CuHgSCl is a semiconductor. Its band gap is 1.52 eV. What is the band gap of Cu3SbSe4? It is about 0.31 eV.